Measured properties

Te (P3121, at 580 nm, trigonal, in the basal plane) by measurement -> reflectance 59 %